Experimental results

ZnBr2 (298 K) | measured | heat capacity 66 J/(mol K)